Measured properties

Researchers measured Gd2O3 (for O, 1073 K) and found that its diffusion coefficient is 7e-10 cm²/s.
When Si (for Si, 1250 K) is measured, the diffusion coefficient is 3.8e-17 cm²/s.
Researchers measured Mg0.4Mn1.6SiO4 (olivine, Mn-Mg interdiffusion, for Mn, along c, 1473 K) and found that its diffusion coefficient is 1.39e-10 cm²/s.
When Ni92.7Si4.5B2.8 (amorphous, apparent, charging current 5 mA/cm2, for H, 298 K) is measured, the diffusion coefficient is 8.4e-11 cm²/s.
Researchers measured Cu2Te (α, for Cu, 749 K) and found that its diffusion coefficient is 1.98e-06 cm²/s.
Researchers measured CoFe2O4 (self-diffusion, for Fe, 1403 K) and found that its diffusion coefficient is 1e-11 cm²/s.
When NiCr2O4 (for Ni, 1273 K) is measured, the diffusion coefficient is 1.4e-13 cm²/s.
When AgSbS2 (polycrystal, in sulphur vapour, for Sb, 673 K) is measured, the diffusion coefficient is 3e-11 cm²/s.
When Zn0.131Cd0.035Ag0.834 (fcc, main ternary interdiffusion coefficient, Ag solvent-fixed frame, for Cd, 873 K) is measured, the diffusion coefficient is 1.2e-10 cm²/s.
Researchers measured Ag (for O, 1123 K) and found that its diffusion coefficient is 2.65e-05 cm²/s.
When Ag (for Ag, 1209 K) is measured, the diffusion coefficient is 4.61e-09 cm²/s.
When Cr2O3 (film, bulk diffusion in oxide grown on Ni-Cr alloy, for Y, 1173 K) is measured, the diffusion coefficient is 3.2e-18 cm²/s.
When Si (for Zn, 1429 K) is measured, the diffusion coefficient is 2e-07 cm²/s.
Researchers measured Cu0.971In0.029 (intrinsic diffusion coefficient, for In, 970 K) and found that its diffusion coefficient is 1.25e-10 cm²/s.
Researchers measured GaAs (10:1 GaS-As source, for S, 1133 to 1173 K) and found that its diffusion coefficient is 2e-13 cm²/s.
When Ag (chemical diffusion, 22.55 at.% Zn alloy, for Zn, 923 K) is measured, the diffusion coefficient is 3.5e-09 cm²/s.
Researchers measured Ge (self-diffusion, near the melting point, for Ge) and found that its diffusion coefficient is 6e-12 cm²/s.
Researchers measured GaSb (F-43m, zinc blende, for Se, 673 K) and found that its diffusion coefficient is 2.4e-13 cm²/s.
Researchers measured Cu (interdiffusion, 15-20.7 at.% Al initially, for Al, 773 K) and found that its diffusion coefficient is 1.7e-12 cm²/s.
Researchers measured U0.05Zr0.95 (polycrystal, for Zr, 1323 K) and found that its diffusion coefficient is 4.2e-09 cm²/s.
Researchers measured CoO (at unit O2 pressure; varies as pO2^0.30, for Co, 1423 K) and found that its diffusion coefficient is 9e-09 cm²/s.
When HUO2PO4(H2O)4 (for H, 292 K) is measured, the diffusion coefficient is 3e-07 cm²/s.
Researchers measured Cu (lattice diffusion, measured during electromigration; temperature corrected using known D(T), for Ag, 1326 K) and found that its diffusion coefficient is 8.04e-09 cm²/s.
Researchers measured Co1.8Mn1.2O4 (for O, 973 K) and found that its diffusion coefficient is 8e-13 cm²/s.
When ZrSiO4 (zircon, for O, 1553 K) is measured, the diffusion coefficient is 1.4e-15 cm²/s.
When Si (effective value, highly dislocated (plastically deformed) Si, for Au, 1374 K) is measured, the diffusion coefficient is 2.5e-07 cm²/s.
Researchers measured NiS (P63/mmc, NiAs type, self-diffusion, perpendicular to cleavage plane, for Ni, along c, 1153 K) and found that its diffusion coefficient is 7.2e-08 cm²/s.
Researchers measured Pb (for Au, 473 K) and found that its diffusion coefficient is 8.6e-08 cm²/s.
When Ge (for Sb, 803 K) is measured, the diffusion coefficient is 1e-14 cm²/s.
Researchers measured Cu2S (self-diffusion, at 1013.25 hPa sulphur vapour, for Cu, 823 K) and found that its diffusion coefficient is 0.0001 cm²/s.
Researchers measured Ge (implanted layer, no mask, for P, 873 K) and found that its diffusion coefficient is 4e-14 cm²/s.
Researchers measured Hg0.8Cd0.2Te (near-surface, scraped or ion-bombarded samples, for Hg, 420 K) and found that its diffusion coefficient is 1.5e-11 cm²/s.